Experimental results

By experiment, one obtains for (NH4)2CuCl4 a Néel temperature of 11.2 K.